Experimental results

composition	Debye temperature (experimental) [K]
Ge (effective value at T near half the Debye temperature, calorimetric)	370
C (Fd-3m, diamond, Debye-function fit to heat capacity data, calorimetric)	1860
Fe2SiO4 (400 K)	506
Rh (for T near half the Debye temperature, calorimetric)	350
Pt (average value)	225
Mg (hcp, 298 K)	330
Te	153
Ag (from fitting heat capacity at T to Debye function, calorimetric, 205.3 K)	226
Pd (from about half the Debye temperature up to it, calorimetric)	300
K (average over temperature range of specific-heat data, calorimetric)	99
YBa2Cu3O7 (calorimetric)	432
W (calorimetric, 26.2 K)	340
LiNbO3 (R3c, niobium-rich crystal, calorimetric, 4 to 10 K)	583
Ge (low-temperature limit, calorimetric)	373
Mg1.8Fe0.2SiO4 (olivine, elastic, 300 K)	731
TaNb2HfZrTi (calorimetric)	192
K0.30MoO3 (blue bronze, calorimetric)	320
Nb (low-temperature limit, calorimetric)	275
Rh (from 1.4 to 4.2 K data, calorimetric)	529
Ni (from specific heat at half the Dulong-Petit value, calorimetric)	375
Cu (low-temperature limit, calorimetric)	345
Na	158
Tb (measured at about half the Debye temperature)	175
K (low-temperature limit, approximate)	91
Ga (α, orthorhombic, 0 K)	317
Ag (from general Cv-T curve, calorimetric)	213
Gd (hcp (α), 298 K)	155
Sn (β, calorimetric, 0 K)	196
Mg2SiO4 (Pnma, olivine, approximate value, calorimetric)	900
PbSe (Fm-3m, rock-salt)	141
Na (Im-3m, bcc, from specific heat between θ/2 and θ, calorimetric)	160
Ni (elastic)	446